Experimental results

## Bi0.34Pb0.66Sc0.34Ti0.66O3 (film, tetragonal perovskite, 350 nm film, 298 K)
Experimental results
static permittivity: 2000